Reported measurements

| formula | quadrupole splitting [mm/s], experimental |
|---|---|
| FeO (for Fe) | 0.55 |
| HoNiSn (orthorhombic, Sn on the Sn site, for Sn, 298 K) | 0.72 |
| FeSi (ε (cubic), for Fe, 298 K) | 0.48 |
| FeCl2 (approximate, bulk value, for Fe, 298 K) | 0.8 |
| Th7Ni2.5Fe0.5 (for Fe, 298 K) | 0.42 |
| Fe(OH)2 (for Fe, 195 K) | 3.06 |
| Li0.5Mg0.15Cr1.25Fe1.15O4 (ceramic, spinel, tetrahedral A site, magnetic sextet, for Fe, 77 K) | 0.01 |
| Bi0.475Dy0.025Pb0.5Fe0.75Nb0.25O3 (P4mm, ceramic, tetragonal perovskite, magnetically split sextet, subspectrum S3, for Fe, 77 K) | 0.012 |